Values from experiment

In the laboratory, LiCr0.03Mn0.97O2 (powder, monoclinic) shows a monoclinic angle β of 116 °.
In the laboratory, Nb2O5 (powder, monoclinic C2/c) shows a monoclinic angle β of 105 °.